Values from experiment

Al8Cu4Er (I4/mmm, Mn12Th type) | measured | unit cell a = 8.712 Å, c = 5.13 Å
Ba(Ca0.33Ta0.67)O3 (hexagonal ordered Ba(Sr0.33Ta0.67)O3 type) | measured | unit cell a = 5.895 Å, c = 7.284 Å
Fe0.7Al1.3GeO5 (powder, andalusite, 298 K) | measured | unit cell a = 8.033 Å, b = 8.159 Å, c = 5.761 Å
CsClO4 (H0_2) | measured | unit cell a = 9.848 Å, b = 6.029 Å, c = 7.813 Å
HoB12 (Fm-3m, UB12 type) | measured | unit cell a = 7.492 Å
Li12Al12Si12O48 (zeolite A (LTA), pseudocubic subcell, dehydrated) | measured | unit cell a = 11.96 Å
Zr5Sb3Zn (P63/mcm, Mn5Si3 type, Zn-filled) | measured | unit cell a = 8.607 Å, c = 5.836 Å
Fe2TiO4 (Fd-3m, ulvöspinel) | measured | unit cell a = 8.47 Å